Values from experiment

Mn3Cr2Ge3O12 (Ia-3d, garnet) | experimental | unit cell a = 12.027 Å
BaMnFeF7 (high-pressure polymorph, BaMnGaF7 type) | experimental | unit cell a = 13.809 Å, b = 5.337 Å, c = 14.754 Å
Cs3Bi(NO2)6 (cubic) | experimental | unit cell a = 11.19 Å
Ag0.93Cu1.07S (I, cubic, 469 K) | experimental | unit cell a = 5.961 Å